Reported measurements

composition, source, saturation magnetisation [T]
Fe3.8Co64.2V2B22Si8 (amorphous), lab-measured, 0.69
"Gd3Fe5O12 (Ia-3d, garnet, 0 K)", lab-measured, 0.729